Reported measurements

compound	saturation moment per atom (lab-measured) [μB]
YFe2 (cubic)	0.967
CoS2 (Pa-3, pyrite, per Co atom)	0.85
MnSb	1.75
MnNiSi0.6Ge0.4 (at 20 kOe, 300 K)	0.837
Zn0.9Mn0.1O (film, (110) oriented, grown at 650 C, 0.1 Torr oxygen)	0.00375
Zn0.94Fe0.05Cu0.01O (film, dilute magnetic oxide film, printed per 3d dopant ion)	0.0225
Ce0.6Pr0.4Al2 (4.2 K)	0.447
Ni0.8Fe0.2 (fcc, 0 K)	1
Dy (α, at ~0 K, along a)	10.33
Gd2Co14B (at 2 T, 4.2 K)	0.353
CoV2O4 (spinel, 4 K)	0.171
Rh2MnGe (L21)	1.16
Dy3Fe27.4Cr1.6 (C2/m, powder, 4.2 K)	0.706
MnCoGe (P63/mmc, Ni2In type)	0.9
Gd2Co7 (crystalline compound, 4.2 K)	0.267
SmCo4B (P6/mmm)	0.537